Reported measurements

Task: give the experimental result for Ni0.621Pd0.379 (chemical interdiffusion, for Ni, 900 to 1200 K).
Answer: diffusion prefactor D0 0.18 cm²/s